[lab-measured] SrWO4 (I41/a, scheelite type): unit cell = a = 5.4 Å, c = 11.91 Å
[lab-measured] BN (hexagonal (h-BN)): unit cell = a = 2.504 Å, c = 6.661 Å
[lab-measured] Yb(Ti0.5Mo0.5)O4 (I41/a, scheelite): unit cell = a = 5.051 Å
[lab-measured] CuFe2(AsO4)2(OH)2(H2O)4 (arthurite): unit cell = a = 10.189 Å, b = 9.649 Å, c = 5.598 Å